compound, source, Young's modulus [GPa]
"Y1.82Th0.09O2.91 (ceramic, single-phase Y2O3 + 9 mol% ThO2, under 1% porosity, 298 K)", measured, 174
Sc2O3 (ceramic), measured, 225
"BaTiO3 (ceramic, poled, parallel to polarization)", measured, 110
"Ni (Fm-3m, fcc)", measured, 206
"SiC (sublimed, 0% porosity)", measured, 475
Ni (annealed), measured, 200
Al3Fe, measured, 136
Ir, measured, 527
YH1.62 (1150 K), measured, 51
"SiC (whisker, 1-3 um diameter)", measured, 490
"ZrSiO4 (zircon, 298 K)", measured, 165